Researchers measured LiNi0.8Co0.1Mn0.1O2 (R-3m, powder, α-NaFeO2 type, Mn 2p3/2, Mn4+, C 1s at 284.6 eV, for Mn) and found that its core-level binding energy is 641.8 eV. Researchers measured Tb2O3 (4p1/2, for Tb) and found that its core-level binding energy is 311 eV. Researchers measured Pt (4f5/2, for Pt) and found that its core-level binding energy is 74.7 eV. When As2O3 (3d, for As) is measured, the core-level binding energy is 45.8 eV. Researchers measured Pb (5d5/2, for Pb) and found that its core-level binding energy is 18.2 eV. Researchers measured Cr (3p, for Cr) and found that its core-level binding energy is 42.3 eV. Researchers measured Ir (4f5/2, for Ir) and found that its core-level binding energy is 63.6 eV. When PrBa0.5Sr0.5Co2O5 (Pm-3m, cubic perovskite, 2p3/2, Co4+ component; oxygen content 5+delta; one value for Ba-deficient series x=0-0.08, for Co) is measured, the core-level binding energy is 781.1 eV. When K3Fe(CN)6 (3s, for Fe) is measured, the core-level binding energy is 94 eV. Researchers measured Cu2ZnSnS4 (film, 3d3/2, electrodeposited and sulfurized film, for Sn) and found that its core-level binding energy is 495.3 eV. Researchers measured Xe (solid, N4 (4d3/2), frozen solid, for Xe) and found that its core-level binding energy is 63.6 eV. When Ta (5p3/2, for Ta) is measured, the core-level binding energy is 33.9 eV.